- Si (donor-like, single vacancy, for vacancy): defect level above the valence band (experimental) 0.13 eV
- CdS (for Ni): defect level above the valence band (experimental) 1.4 eV
- NiO (empty state, vacuum-annealed n-type, for O vacancy): defect level above the valence band (experimental) 1.7 eV
- Si (donor, interstitial Cr-substitutional Au pair, for CrAu pair): defect level above the valence band (experimental) 0.35 eV
- GaSb (F-43m, zincblende, acceptor, for Zn): defect level above the valence band (experimental) 0.02 eV
- InP (acceptor, for Mn): defect level above the valence band (experimental) 0.27 eV
- Al2O3 (acceptor, Al site, hole emission energy, for Mg): defect level above the valence band (experimental) 0.7 eV
- Si (for Sn-vacancy pair): defect level above the valence band (experimental) 0.32 eV
- GaAs (acceptor, associated with Ga vacancy, for Ga vacancy): defect level above the valence band (experimental) 0.18 eV
- Si (for interstitial chromium-substitutional boron pair): defect level above the valence band (experimental) 0.29 eV
- Si (bistable defect, other configuration, for interstitial Cu-substitutional Au pair): defect level above the valence band (experimental) 0.32 eV
- Ge (acceptor, ionization energy in p-type Ge, for Zn): defect level above the valence band (experimental) 0.035 eV
- GaP (thermal ionization, melt-grown, for Mn): defect level above the valence band (experimental) 0.4 eV
- Ge (double acceptor, second ionization, for Mn): defect level above the valence band (experimental) 0.37 eV
- Si (donor, substitutional, for Co): defect level above the valence band (experimental) 0.41 eV
- Si (for Pb): defect level above the valence band (experimental) 0.37 eV